Reported measurements

Experiment gives NbC (cubic, 293 K) a Poisson's ratio of 0.22.